compound	defect level above the valence band (experimental) [eV]
GaAs (deep acceptor, for Cu)	0.44